- La0.6Sr0.4Co0.4Ni0.6O3 (tracer, oxygen-deficient (3-delta), pO2 70 kPa, for O, 1173 K): diffusion coefficient (measured) 6e-07 cm²/s
- SiO2 (amorphous, for H2, 1273 K): diffusion coefficient (measured) 7.3e-06 cm²/s
- Cu2S (for Cu, 673 K): diffusion coefficient (measured) 1e-05 cm²/s
- Cu2O (self-diffusion, metal-deficient Cu2-yO, for Cu, 1273 K): diffusion coefficient (measured) 1.7e-08 cm²/s
- Sn0.02Ti0.98 (β, intrinsic diffusion in a concentration gradient, for Sn, 1523 K): diffusion coefficient (measured) 9.18e-09 cm²/s
- Fe (for Ni, 1473 K): diffusion coefficient (measured) 2.2e-11 cm²/s
- Cu0.95Au0.05 (intrinsic diffusivity in concentration gradient, for Au, 1133 K): diffusion coefficient (measured) 2.4e-10 cm²/s
- Si (for Sc, 1429 K): diffusion coefficient (measured) 5e-13 cm²/s
- Zn10.3Mn1.8Cu87.9 (fcc, ternary interdiffusion, main coefficient, Cu as solvent, solvent-fixed frame, for Mn, 1123 K): diffusion coefficient (measured) 1.46e-09 cm²/s
- CdSe (for Se, 1273 K): diffusion coefficient (measured) 1.9e-09 cm²/s
- U0.05Zr0.95 (polycrystal, for U, 1273 K): diffusion coefficient (measured) 1.5e-09 cm²/s
- Si (read from a reference graph, for B, 1418 K): diffusion coefficient (measured) 9.2e-13 cm²/s
- Si (for B, along [111], 1473 K): diffusion coefficient (measured) 1.3e-12 cm²/s
- KBr (for H2, 873 K): diffusion coefficient (measured) 0.00055 cm²/s
- Cu2S (self-diffusion, nonstoichiometric Cu2+yS, for Cu, 923 K): diffusion coefficient (measured) 5.15e-05 cm²/s
- Pb (chemical diffusion, 0-3 at.% In, for In, 593 K): diffusion coefficient (measured) 3.5e-10 cm²/s
- ZnSe (approximate value, for In, 1213 K): diffusion coefficient (measured) 2e-12 cm²/s
- Ag0.88Au0.12 (partial (intrinsic) coefficient in chemical gradient, for Au, 898 K): diffusion coefficient (measured) 1.19e-11 cm²/s
- Ni81P19 (amorphous, apparent, charging current 2.5 mA/cm2, for H, 298 K): diffusion coefficient (measured) 7.9e-11 cm²/s
- Co1.21Fe1.79O4 (self-diffusion, depends on oxygen pressure, for Fe, 1353 K): diffusion coefficient (measured) 3.5e-12 cm²/s
- Cu0.954In0.046 (intrinsic diffusion coefficient, for In, 970 K): diffusion coefficient (measured) 2e-10 cm²/s
- Cu0.848Zn0.152 (α, partial (intrinsic) coefficient from interdiffusion with markers, for Zn, 1128 K): diffusion coefficient (measured) 4.22e-09 cm²/s
- Si (for B, 1473 K): diffusion coefficient (measured) 4e-12 cm²/s
- CdS (for Zn, 1373 K): diffusion coefficient (measured) 5e-12 cm²/s
- Pd0.18Au0.22Ag0.6 (partial (direct) coefficient in ternary alloy, Pd as dependent component, for Au, 1313 K): diffusion coefficient (measured) 1.59e-09 cm²/s
- Li0.260WO3 (amorphous, film, chemical diffusion, thermally evaporated film, for Li): diffusion coefficient (measured) 2.8e-11 cm²/s
- Fe (α, for C, 1073 K): diffusion coefficient (measured) 1.6e-06 cm²/s
- Si (for As, 1473 K): diffusion coefficient (measured) 1.15e-13 cm²/s
- Ag0.751Zn0.249 (for Zn, 923 K): diffusion coefficient (measured) 3.5e-09 cm²/s
- La0.5Sr0.5MnO3 (perovskite, tracer, oxygen-nonstoichiometric O3-x, for O, 1173 K): diffusion coefficient (measured) 3e-12 cm²/s
- NaCl (for Cl, 976 K): diffusion coefficient (measured) 6.76e-10 cm²/s
- Cu0.9875Au0.0125 (intrinsic diffusivity in concentration gradient, for Cu, 1133 K): diffusion coefficient (measured) 4.2e-10 cm²/s